Experimental results

composition, source, unit cell
"Mg0.5MnFe(TeO3)3(H2O)4.5 (P63/m, kinichilite)", experimental, "a = 9.419 Å, c = 7.666 Å"
"Cd6Y (1/1 approximant, Tsai-type)", experimental, a = 15.482 Å
CsI3, experimental, "a = 9.98 Å, b = 11.09 Å, c = 6.86 Å"
"Fe (Fm-3m, γ (fcc))", experimental, a = 3.656 Å
HfC0.6 (298 K), experimental, a = 4.632 Å
"Al65Cu20Fe8Cr7 (decagonal quasicrystal, rounded period along tenfold axis, along c)", experimental, c = 12 Å
W2C (orthorhombic), experimental, "a = 4.721 Å, b = 6.03 Å, c = 5.18 Å"
"Mn (P4132, β)", experimental, a = 6.29 Å
"Sb2Ti (I4/mcm, CuAl2 type)", experimental, "a = 6.666 Å, c = 5.817 Å"
"WNi4 (I4/m, D1a)", experimental, "a = 5.73 Å, c = 3.55 Å"
BaNiF4, experimental, "a = 4.153 Å, b = 14.458 Å, c = 5.799 Å"
Na2UF6 (β2), experimental, "a = 5.95 Å, c = 3.74 Å"
"K4MnCl6 (R-3c, chlormanganokalite)", experimental, "a = 11.93 Å, c = 14.79 Å"
TlCrP2O7 (NaFeP2O7 (I) type), experimental, "a = 7.483 Å, b = 9.891 Å, c = 8.208 Å"
CaSrSiO4 (α'L), experimental, "a = 20.871 Å, b = 9.496 Å, c = 5.6 Å"
"Sn2P2S6 (monoclinic, first modification)", experimental, b = 7.482 Å
K3Nb5O11(PO4)2 (R-3c), experimental, "a = 13.002 Å, c = 53.742 Å"
"Mo2N (film, fcc, sputtered film, 64.7 at.% Mo, 35.3 at.% N, under compressive residual stress)", experimental, a = 4.18 Å
In2Te3 (α), experimental, a = 18.5 Å
"K0.73Na0.27AlSiO4 (tetrakalsilite, hexagonal, composition approximate, about 25 wt% NaAlSiO4)", experimental, "a = 20.5 Å, c = 8.5 Å"
"Ca(OH)2 (P-3m1, Cd(OH)2 type, 133 K)", experimental, "a = 3.586 Å, c = 4.88 Å"
"Y3Co11B4 (P6/mmm, Ce3Co11B4 type, 298 K)", experimental, "a = 5.041 Å, c = 9.853 Å"
"CaTiO3 (CaTiO3 type, monoclinic pseudo-cell)", experimental, "a = 7.638 Å, b = 7.63 Å, c = 7.638 Å"
Li35In45Ba39N9 (tetragonal), experimental, "a = 15.299 Å, c = 30.682 Å"
NiAl (β'), experimental, a = 2.887 Å
Mn2GeS4 (orthorhombic), experimental, a = 12.796 Å
"Cu6Sn5 (P63/mmc, η, B8)", experimental, "a = 4.19 Å, c = 5.09 Å"
"Cu2ZnSnS4 (film, tetragonal, Cu-poor, Zn-rich metal precursor)", experimental, "a = 5.424 Å, c = 10.861 Å"
Na6Ge2S7 (monoclinic), experimental, "a = 9.094 Å, b = 10.437 Å, c = 15.464 Å"
"ThRh2 (P63/mmc, Ni2In type)", experimental, "a = 4.629 Å, c = 5.849 Å"
"CoS2 (Pa-3, cattierite, natural mineral, minor Ni and Fe)", experimental, a = 5.52 Å
TiH2 (face-centred tetragonal), experimental, "a = 4.528 Å, c = 4.279 Å"